formula	thermal conductivity (measured) [W/(cm K)]
Pt0.848Ir0.152	0.23
GaAs (high resistivity)	0.46
BN (polycrystal, hexagonal, pyrolytic BN, along a, 1173 K)	0.437
CaSnO3 (specimen density 5.08 g/cm3, 0.57% water absorption, 338.6 K)	0.0333
Al2O3 (fully dense, 298 K)	0.34
In (polycrystal, rolled and annealed foil, 150 um thick, 300 K)	0.7
Cd (distorted hcp, 298 K)	0.92
MgO (673.2 K)	0.1608
BN (F-43m, zinc blende, highest value achieved)	7.4
Al2O3 (ruby, Cr-doped, along c)	0.35
Pt (99.999% pure, recommended value, 70 K)	0.9
BeO (ceramic, 573 K)	0.838
SiO2 (amorphous, 298 K)	0.014
LiH (670.2 K)	0.0669
Zn (at least 99.9% pure, 6 K)	78
Al2O3 (R-3c, ceramic, α, 99.9% pure, 3.99 g/cm3, grain size 15-45 um, 373 K)	0.28
SiC (P63mc, 6H, n-type, N and Al impurities about 1e19 per cm3, in the basal plane, 300 K)	4.2
Ga2O3 (β)	0.2
MgAl2O4 (spinel, natural ruby spinel, Cr and Fe impurities, 170.46 K)	0.475
InP (at high temperature, not room temperature)	0.1
C (diamond)	19
Ga0.55In0.45As (polycrystal, 500 K)	0.045
TiO2 (polycrystal, recommended value, 99.5% pure, 98% dense, 800 K)	0.0394
Al2O3 (sapphire, 300 K)	0.42